Laboratory data

Experiment gives Co(ClO3)2(H2O)6 a melting point of 61 °C.
Experiments find that BeB2 has a melting point of 1970 °C.